Ni (0 K) was studied experimentally, and its saturation magnetisation equals 0.635 T.
As measured, Fe0.513Co0.487 is found to have a saturation magnetisation of 2.45 T.
As measured, Ni45Fe55 (film) is found to have a saturation magnetisation of 1.5 T.
As measured, Fe (film, 2 nm layer in multilayer, reduced by thinness) is found to have a saturation magnetisation of 2.01 T.
Mn0.55Al0.45 (P4/mmm, CuAu (L1_0) type, extrapolated to infinite field; composition near 55 at.% Mn, 298 K) was studied experimentally, and its saturation magnetisation equals 0.62 T.
As measured, YbFeO3 (orthoferrite (perovskite), weak net moment of canted antiferromagnet, 298 K) is found to have a saturation magnetisation of 0.0143 T.
Fe (saturation induction Bs, electrical-grade pure iron) was studied experimentally, and its saturation magnetisation equals 2.15 T.
As measured, Co67.0Gd10.5Mo14.5Ar8.0 (amorphous, film, ferrimagnetic, RF bias sputtered, 298 K) is found to have a saturation magnetisation of 0.034 T.
Gd22Fe74.6Co3.4 (film, 20 nm thick film) was studied experimentally, and its saturation magnetisation equals 0.1 T.
Tm (P63/mmc, hcp, along c, 4.2 K) was studied experimentally, and its saturation magnetisation equals 2.79 T.
YFeO3 (orthoferrite (perovskite), weak net moment of canted antiferromagnet, 298 K) was studied experimentally, and its saturation magnetisation equals 0.0106 T.
As measured, PrFeO3 (orthorhombic distorted perovskite, weak ferromagnetism of canted antiferromagnet, along c) is found to have a saturation magnetisation of 0.00709 T.
Ni3Fe (disordered, before superlattice ordering) was studied experimentally, and its saturation magnetisation equals 1.08 T.
Fe (saturation flux density, 99.95 wt% commercial-purity iron) was studied experimentally, and its saturation magnetisation equals 2.14 T.
As measured, Eu1.0Tm2.0Ga0.6Fe4.4O12 (Ia-3d, film, garnet) is found to have a saturation magnetisation of 0.075 T.
As measured, Fe80P13C7 (amorphous) is found to have a saturation magnetisation of 1.42 T.
Mn0.48Zn0.52Fe2O4 (saturation flux density, 298 K) was studied experimentally, and its saturation magnetisation equals 0.36 T.
As measured, Co77Cr11.7Zr11.3 (amorphous) is found to have a saturation magnetisation of 0.54 T.
As measured, Fe (polycrystal, high-purity iron, H2-treated) is found to have a saturation magnetisation of 2.16 T.
As measured, Y3Fe5O12 (Ia-3d, garnet, 298 K) is found to have a saturation magnetisation of 0.1767 T.
Y3Ga1.2Fe3.8O12 (Ia-3d, garnet, 293 K) was studied experimentally, and its saturation magnetisation equals 0.01 T.
As measured, Fe80P16B1C3 (amorphous) is found to have a saturation magnetisation of 1.71 T.
As measured, Fe0.923Si0.077 (4 wt% Si, 298 K) is found to have a saturation magnetisation of 1.97 T.
As measured, Fe2O3 (R-3c, α (hematite, corundum type), weak moment of canted antiferromagnet) is found to have a saturation magnetisation of 0.00314 T.